compound & method & Schottky barrier for holes [eV] \\
\hline
Si (approximate value, with PtSi) & experiment & 0.2 \\
GaAs (p-type, effective barrier, before plasma exposure, with Al) & experiment & 0.61 \\
Si (p-type, from photodiode infrared response, with PtSi) & experiment & 0.21 \\
CdTe (film, back contact of CdS/CdTe solar cell, annealed at 580 C, with Mo) & experiment & 0.51 \\